Q: What refractive index has been measured for CaAl3(PO4)2(OH)5(H2O) (at 589 nm, crandallite, USA sample, along c)?
A: 1.62.